Values from experiment

- (NH4)2Cd2(SO4)3 (P213, langbeinite, 298 K): density (experimental) 3.28 g/cm³